Experimental results

Al2O3 (FP fiber) was studied experimentally, and its Young's modulus equals 380 GPa. As measured, Sm0.75Y0.25S (Fm-3m, polycrystal, NaCl type) is found to have a Young's modulus of 49.32 GPa. LiYF4 (laser crystal, rare-earth-doped) was studied experimentally, and its Young's modulus equals 77 GPa. As measured, Cd (P63/mmc, hexagonal close-packed) is found to have a Young's modulus of 62.3 GPa.